Values from experiment

| compound | density [g/cm³], measured |
|---|---|
| Sm | 7.5 |
| NiO (given as specific gravity) | 6.8 |
| SiO2 (amorphous, fused silica, 293 K) | 2.2 |
| CaCO3 (calcite, specific gravity of mineral) | 2.7 |